By experiment, one obtains for Tl2Ba2CaCu2O8 (2212, in-plane, to O1 site, for Cu-O, 90 K) a bond length of 1.9 Å.
By experiment, one obtains for H2O (P63/mmc, ice Ih, hydrogen-bonded O-O distance, for O-O, 273 K) a bond length of 2.8 Å.
Measurements on Sr (α, ccp, for Sr-Sr, 298 K) yield a bond length of 4.3 Å.
By experiment, one obtains for Mo70Ge30 (amorphous, from Mo edge, for Mo-Ge, 298 K) a bond length of 2.7 Å.
By experiment, one obtains for PtP2 (pyrite type, for Pt-P, 298 K) a bond length of 2.4 Å.
Measurements on Na (Im-3m, bcc, for Na-Na) yield a bond length of 3.7 Å.
By experiment, one obtains for Co2SiO4 (Pnma, olivine, M1 site, mean of six, for Co-O) a bond length of 2.1 Å.
Measurements on BrF2SbF6 (orthorhombic, terminal F in anion, for Sb-F) yield a bond length of 1.8 Å.
Measurements on Mn (I4/mmm, γ (A6 tetragonal), for Mn-Mn, 298 K) yield a bond length of 2.6 Å.
By experiment, one obtains for MgSiO3 (perovskite, average, 8-coordinated Mg, for Mg-O) a bond length of 2.2 Å.
By experiment, one obtains for MgH2 (rutile type, the other two bonds of the octahedron, for Mg-H) a bond length of 1.9 Å.
Measurements on RhSb3 (Im-3, skutterudite, shorter edge of Sb4 ring, for Sb-Sb) yield a bond length of 2.8 Å.
Measurements on Fe3Al2Si3O12 (Ia-3d, garnet, octahedral Y site, for Al-O) yield a bond length of 1.9 Å.
Measurements on PtC (Fm-3m, rock-salt, for Pt-C) yield a bond length of 2.4 Å.
By experiment, one obtains for LiSi2N3 (Cmc21, wurtzite-related, mean of 4 bonds, for Si-N) a bond length of 1.8 Å.
By experiment, one obtains for Na2NiZr(P2O7)2 (average over Na(1) site polyhedron, for Na-O) a bond length of 2.6 Å.
Measurements on La0.968Mn0.968O3 (R-3c, rhombohedral perovskite, for Mn-O, 300 K) yield a bond length of 2 Å.
By experiment, one obtains for K2GeF6 (P-3m1, powder, hexagonal, Mn4+-doped, prepared at 52 C, for Ge-F) a bond length of 1.8 Å.
Measurements on Dy (P63/mmc, α, hcp (Mg type), mean over the 12 near neighbours, for Dy-Dy, 298 K) yield a bond length of 3.5 Å.
Measurements on La0.95Ca0.05MnO3 (Pnma, orthorhombic perovskite, Pnma, long Mn-O(II) bond of distorted octahedron, for Mn-O, 4.2 K) yield a bond length of 2.1 Å.
By experiment, one obtains for Bi4Se3 (for Bi-Se) a bond length of 2.9 Å.
Measurements on Ar (solid, for Ar-Ar, 4 K) yield a bond length of 3.8 Å.
Measurements on Zr (Im-3m, bcc, for Zr-Zr, 1140 K) yield a bond length of 3.1 Å.
Measurements on Bi3Ni (for Ni-Ni) yield a bond length of 2.5 Å.
By experiment, one obtains for Ca6Al2(OH)12(SO4)3(H2O)26 (P31c, ettringite, Al(2) site, shorter of two distances, for Al-O) a bond length of 1.8 Å.
Measurements on U(BO3)2 (C2/c, one of three inequivalent B-O distances, for B-O) yield a bond length of 1.4 Å.
Measurements on In2O3 (cubic, Mn2O3 type, for In-O) yield a bond length of 2.1 Å.
By experiment, one obtains for KNO3 (II, N-O(1), uncorrected for thermal motion, for N-O, 298 K) a bond length of 1.2 Å.
By experiment, one obtains for CuS (covellite, for S-S) a bond length of 2.1 Å.
Measurements on K (for K-K) yield a bond length of 4.5 Å.
Measurements on Na2CrOH(CrO4)2 (P21/m, shortest Cr-O, tetrahedral Cr(VI) site, for Cr-O) yield a bond length of 1.6 Å.
Measurements on Eu5Pb3 (I4/mcm, W5Si3 type, shortest, Eu(1)-Pb(2), for Eu-Pb) yield a bond length of 3.4 Å.